Reported measurements

| formula | optical gap [eV], measured |
|---|---|
| Cu3BiS3 (direct forbidden Tauc fit, optical absorption) | 1.28 |
| Al2O3 (sapphire, UV transmission spectrum) | 9.1 |
| Ga2O3 (β, absorption edge, E parallel to c, polarized optical absorption, along c) | 4.7 |
| LiNbO3 | 3.7 |
| BiOCl (powder, undoped, crystallite size about 8 nm, UV-vis diffuse reflectance) | 3.42 |
| Cu19.9In26.17Ga4.40Se49.53 (film, direct-gap plot, deposited at 300 °C, transmittance Tauc plot) | 1.11 |
| CuGaO2 (film, 1.7e+18 carriers per cm³, p-type, 298 K) | 3.6 |
| BiOBr0.2I0.8 (powder, tetragonal, indirect, nanosheets about 15 nm thick, UV-Vis diffuse reflectance, 298 K) | 1.92 |
| CuIn0.95Ga0.05Se2 (film, solar-cell absorber, average in depletion region, external quantum efficiency) | 0.99 |
| Sb2Se3 (film, SILAR-grown film, 3 nm grains) | 1.3 |
| BaTaO2N (powder, optical absorption edge) | 1.9 |
| InGaZn4O7 (amorphous, film, nominal target composition, film Zn content differs, Tauc plot, 298 K) | 2.85 |
| ZnO (film, deposited at room temperature, annealed at 800 C, spectroscopic ellipsometry) | 3.24 |
| ZnO (P63mc, film, wurtzite, direct, doped 4 at.% Co, sputtered at 500 C, optical absorption) | 3.33 |
| Te (A8, direct, 0 K) | 0.34 |
| Bi2S3 (film, RF-sputtered, annealed 1 h in sulfur at 100 °C, Tauc plot) | 1.75 |
| Ge2Sb2Te5 (film, hexagonal, approximate, from dispersion fit, highly conducting p-type, ellipsometry and optical absorption) | 0.5 |
| LiNbO3 (amorphous, film, indirect transition, as-grown in Ar(60%)+O2(40%), optical absorption) | 3.4 |
| Zn0.98Cr0.01In0.01O (film, nominal 1% Cr, 1% In codoping, direct, Tauc plot) | 3.13 |
| CdS (film, direct, magnetron sputtered at 330 °C, optical absorption edge, 300 K) | 2.47 |
| Ca5Mg4(VO4)6 (powder, doped with 0.5% Ta on V site, UV-vis diffuse reflectance) | 2.62 |
| GaSb (intrinsic absorption edge, 298 K) | 0.68 |
| CuInSe2 (film, slightly Cu-poor, Cu/(In+Ga) 0.8-0.9) | 1.04 |
| LiNbO3 (film, direct allowed, RF sputtered at 550 C over erosion zone, as-grown, high defect density, optical absorption) | 3.8 |